formula & method & reflectance [%] \\
\hline
PbAs2S4 (P21/c, at 580 nm, sartorite, R2, polished section) & experiment & 37 \\
Ga (Cmce, at 436 nm, orthorhombic) & experiment & 76 \\
Cu (film, at 200 nm) & experiment & 36 \\
Ni (red light, exact wavelength not stated; polished surface) & experiment & 66 \\
Al (film, at 3000 nm, evaporated) & experiment & 97 \\
Ge (film, wavelengths above 5 um) & experiment & 39 \\
CuS (P63/mmc, at 700 nm, covellite, polarised, R1 of the R1-R2 pair) & experiment & 24 \\
CaMgSiO4 (at 589 nm, monticellite) & experiment & 6 \\
MoS2 (at 580 nm, molybdenite, R2, higher of two polarisations) & experiment & 44 \\
HgTe (at 586 nm, coloradoite, natural mineral, mean of many grains) & experiment & 39 \\
Ni (at 1550 nm) & experiment & 79 \\
Ta (at 500 nm, polished, near-normal incidence) & experiment & 38 \\
Al (film, at 1060 nm, evaporated film, 298 K) & experiment & 94 \\
Al (at 1000 nm) & experiment & 96 \\
InAs (at 508.1 nm) & experiment & 44 \\
CaF2 (at 52000 nm, fluorite, residual-ray band) & experiment & 30 \\